Experimental results

composition	static permittivity (experimental)
LiIO3 (hexagonal, point group 6, along c)	6